Values from experiment

composition & method & thermal conductivity [W/(m K)] \\
\hline
Tl2GeTe5 (tetragonal, 298 K) & experiment & 0.5 \\
Rh (83 K) & experiment & 212.83 \\
Be (77 K) & experiment & 1800 \\
B (crystalline) & experiment & 27 \\
Pb (Fm-3m, fcc, 293 K) & experiment & 35 \\
NaCl (polycrystal, rock salt, natural mineral, pressed at 8000 atm, 273 K) & experiment & 6.3 \\
ZrN (Fm-3m, ceramic, NaCl type) & experiment & 13.8 \\
Au (pure, 293 K) & experiment & 314 \\
Al2O3 (ceramic, 99% alumina, sintered, not fully dense, 373 K) & experiment & 23 \\
Hf (273 to 373 K) & experiment & 22.2 \\
Al (5N purity, RRR about 1000, 293 K) & experiment & 235 \\
Ni (commercially pure nickel (Ni 200), 173 K) & experiment & 75.5 \\